Values from experiment

Task: give the experimental result for LuAsO4 (I41/amd, zircon).
Answer: unit cell a = 6.952 Å, c = 6.23 Å

Q: What unit cell has been measured for La2O3 (P-3m1, 298 K)?
A: a = 3.938 Å, c = 6.136 Å.

Q: What unit cell has been measured for Cu2MnAl (bcc, 298 K)?
A: a = 5.96 Å.

Task: give the experimental result for Zn2.33Sb0.67O4 (Fd-3m, spinel).
Answer: unit cell a = 8.585 Å